Researchers measured SiO2 (at 589 nm, quartz) and found that its birefringence is 0.00911.
Researchers measured CaCO3 (R-3c, calcite) and found that its birefringence is 0.167.
When MnTiO3 (at 589 nm, pyrophanite) is measured, the birefringence is 0.27.
Researchers measured Zn4Si2O7(OH)2(H2O) (at 589 nm, hemimorphite) and found that its birefringence is 0.022.
When Be3Al2Si6O18 (P6/mcc, at 589 nm, beryl, natural deep blue aquamarine) is measured, the birefringence is 0.007.
When KAlSi3O8 (at 589 nm, orthoclase, yellow natural gem) is measured, the birefringence is 0.008.
When AlPO4(H2O)2 (at 589 nm, variscite) is measured, the birefringence is 0.031.
Researchers measured CdS (at 1500 nm) and found that its birefringence is 0.017.
Researchers measured Cu(UO2)2(PO4)2(H2O)8 (at 589 nm, metatorbernite) and found that its birefringence is 0.002.
When Al2O3 (corundum (sapphire)) is measured, the birefringence is 0.008.
When Fe2O3 (R-3c, at 589 nm, hematite, approximate) is measured, the birefringence is 0.28.
When ZnSO4(H2O)7 (at 589 nm, orthorhombic, mean value, natural mineral) is measured, the birefringence is 0.027.
Researchers measured NaBePO4 (beryllonite) and found that its birefringence is 0.01.
Researchers measured GaSe (at 1000 nm, approximate value) and found that its birefringence is 0.35.
Researchers measured Na2Mg3Al2Si8O22(OH)2 (at 589 nm, glaucophane) and found that its birefringence is 0.02.
Researchers measured SiO2 (at 589 nm, quartz (chalcedony)) and found that its birefringence is 0.009.
Researchers measured KH2PO4 (I-42d) and found that its birefringence is 0.0339.
Researchers measured NaNO3 (at 589 nm) and found that its birefringence is 0.2485.
Researchers measured Mg2Al2SiO5(OH)4 (at 589 nm, amesite) and found that its birefringence is 0.015.
When Cu(UO2)2(PO4)2(H2O)8 (at 575 nm, metatorbernite, approximate, uniaxial positive) is measured, the birefringence is 0.002.
When CaWO4 (I41/a, scheelite, natural gem mineral) is measured, the birefringence is 0.017.
When Na2BeSi2O6 (chkalovite) is measured, the birefringence is 0.005.
When SiO2 (at 486 nm, quartz) is measured, the birefringence is 0.0093.